formula, source, Young's modulus [GPa]
V (298 K), lab-measured, 131
"C (amorphous, film, diamond-like carbon, sputtered at 500 C, 300 W, on Al)", lab-measured, 130.5
Al2TiO5, lab-measured, 13
Be (hcp), lab-measured, 293
BeO, lab-measured, 345
Sn (298 K), lab-measured, 47.07
Fe, lab-measured, 190
SiC (reinforcement particles), lab-measured, 480